By experiment, one obtains for Sr8Ga16Ge30 (Pm-3n, type-I clathrate) a density of 5.36 g/cm³.

Measurements on GaSmTe3 (hexagonal) yield a density of 6.7 g/cm³.